Reported measurements

According to lab measurements, Au (nominal value, 300 K) has a Young's modulus of 82 GPa.

In the laboratory, Co (hcp, derived from single-crystal elastic constants, in the basal plane) shows a Young's modulus of 211 GPa.